Measured properties

Experiments find that SiC (ceramic, sintered substrate) has a linear thermal expansion coefficient of 3.7 10⁻⁶/K. Experiments find that NiAl (573 K) has a linear thermal expansion coefficient of 14 10⁻⁶/K. Experiments find that AlN (hexagonal, 298 to 473 K) has a linear thermal expansion coefficient of 3.5 10⁻⁶/K. Experiments find that U (orthorhombic) has a linear thermal expansion coefficient of 15 10⁻⁶/K.